Values from experiment

composition, source, unit cell
"(Na2O)(Al2O3)5.33 (R-3m, β''-Al2O3)", experimental, "a = 5.59 Å, c = 33.4 Å"
"CrY2S4 (orthorhombic, cell with halved c)", experimental, a = 12.53 Å
CsNi2F6 (CsNi2F6 type), experimental, "a = 7.122 Å, b = 7.35 Å, c = 10.025 Å"
KMnCrF6 (tetragonal tungsten bronze type), experimental, "a = 12.649 Å, c = 7.935 Å"
"K2TiF6 (cubic, high-temperature phase, above 300-350 C)", experimental, a = 8.32 Å
"RuP2 (loellingite, 298 K)", experimental, b = 5.893 Å
"BaGeO3 (high-temperature, NH4VO3 type)", experimental, "a = 4.58 Å, b = 12.76 Å, c = 5.68 Å"
CaTiO3 (orthorhombic perovskite), experimental, "a = 5.442 Å, b = 7.64 Å, c = 5.378 Å"
"Cu3LuSe3 (trigonal, Cu2Gd2/3Se2 type)", experimental, "a = 4.014 Å, c = 6.518 Å"
KAlSi3O8 (microcline), experimental, "a = 8.57 Å, b = 12.98 Å, c = 7.22 Å"
NaBa4(BN2)3 (cubic), experimental, a = 7.917 Å
CoGe1.5S1.5 (cubic), experimental, a = 8.017 Å
"(SnS)1.15TaS2 (orthorhombic misfit layer, SnS sublattice of misfit compound)", experimental, a = 5.749 Å
Fe0.92O (wustite), experimental, a = 4.285 Å
Gd2Co2.9Ga0.1 (La2Ni3 type), experimental, "a = 5.315 Å, b = 9.613 Å, c = 7.169 Å"
"AgGaS2 (I-42d, chalcopyrite)", experimental, "a = 5.754 Å, c = 10.3 Å"
Ni2Si (Pbnm), experimental, "a = 7.059 Å, b = 4.99 Å, c = 3.719 Å"
Ba14InP11 (tetragonal), experimental, "a = 17.097 Å, c = 22.94 Å"
"HoB2C (P42/mbc, tetragonal)", experimental, "a = 6.773 Å, c = 7.399 Å"
"Li2SnF6 (β, Na2SnF6 type)", experimental, "a = 4.74 Å, b = 4.68 Å, c = 10.31 Å"
"CaO (Fm-3m, NaCl type)", experimental, a = 4.812 Å
"Ni3GaSb (ε, hexagonal)", experimental, a = 4 Å
"(Y2O3)0.23(ZrO2)0.77 (film, cubic, 150 nm epitaxial film on Si(100), composition close to target's)", experimental, a = 5.18 Å
MnCO3 (rhodochrosite), experimental, a = 4.74 Å